Laboratory data

- SiO2 (quartz, specific gravity): density (experimental) 2.66 g/cm³
- Cd0.66Mn2.34Fe(PO4)3 (C2/c, alluaudite, X-ray density, 293 K): density (experimental) 4.019 g/cm³
- CaCl2 (Pnnm, hydrophilite, synthetic): density (experimental) 2.22 g/cm³
- ZrH2 (fct): density (experimental) 5.61 g/cm³
- CaSO4(H2O)2 (gypsum, printed as specific gravity): density (experimental) 2.32 g/cm³
- K2TiCl6 (298 K): density (experimental) 2.4 g/cm³
- Ba3(B3O6)2 (R3, hexagonal): density (experimental) 3.838 g/cm³
- H2O (P42/nmc, ice VI, 98 K): density (experimental) 1.31 g/cm³